Measured properties

compound, source, activation energy of ionic conduction [eV]
"Li10.35(Sn0.27Si1.08)P1.65S12 (tetragonal, for Li)", measured, 0.2
"Na3Zr2Si2PO12 (ceramic, monoclinic NASICON, approximate value, for Na, 293 to 373 K)", measured, 0.35
"KBr (intrinsic, anion vacancies, for Br)", measured, 2.13
La0.75Sr0.25Ga0.85Mg0.15O2.8 (for O), measured, 1.12
"(ZrO2)0.86(Nd2O3)0.14 (from conductivity in air, for O, 673 to 1073 K)", measured, 1.17
"SiO2 (quartz, along c)", measured, 0.88
"H2O (ice, bulk dc conduction, for H, 253 to 270 K)", measured, 0.37
LiBr (intrinsic), measured, 1.29
"NaI (polycrystal, 443 to 623 K)", measured, 0.6
"PbF2 (for F, 373 K)", measured, 0.45
"ThO2 (Fm-3m, fluorite, extrinsic, doped with 0.1 mol% Pr, from fit of conductivity without 1/T prefactor, for O)", measured, 0.92
"LiTi2(PO4)3 (NaSICON, for Li)", measured, 0.47
PbCl2 (613 to 713 K), measured, 0.89
HZr2(PO4)3 (for H), measured, 0.44
NaBr (763 to 843 K), measured, 0.8
Li6ZnO4 (for Li), measured, 0.76
"Ag4I2WO4 (polycrystal, low-temperature phase, below about 432 K, pellet pressed at 4 ton/cm2, from sigma T, for Ag)", measured, 0.08
"Al10.34Mg0.66O17(H3O)1.66 (β-alumina, for H)", measured, 0.6
"Na2SiO3 (amorphous, glass, for Na)", measured, 0.64
"(ThO2)0.75(Y2O3)0.25 (Fm-3m, fluorite, oxygen pressure below 1e-5 atm, for O, 1073 to 1373 K)", measured, 1.2
KBr (713 to 953 K), measured, 1.93
"La0.8Sr0.2Ga0.8Mg0.2O2.8 (perovskite, extrinsic, acceptor-doped, for O)", measured, 1.15
"La0.85Tb0.15NbO4 (C2/c, ceramic, monoclinic fergusonite, total conductivity (grain plus grain boundary), wet air, below 500 C, from ln(sigma T), for H)", measured, 1.16
"KBr (extrinsic, low-temperature range, 523 to 673 K)", measured, 0.97
"Na2Ni2TeO6 (P63/mmc, P2-type layered, for Na)", measured, 0.55
"LiNaSO4 (ceramic, disordered hexagonal, quenched with a small percentage of Li2CO3, 373 to 475 K)", measured, 0.11
"SiO2 (amorphous, film, from drift mobility of impurity ions in thermal oxide, for Na)", measured, 0.44
"LiI (approximate value, for Li)", measured, 0.45
"Th0.93Ca0.07O1.93 (ceramic, fluorite, total conductivity in air, above 1100 C, for O)", measured, 1.09
"Li6BaLa2Ta2O12 (I213, garnet, for Li)", measured, 0.4
LiNbO3 (for Li), measured, 1.1
Li3N (for Li), measured, 0.3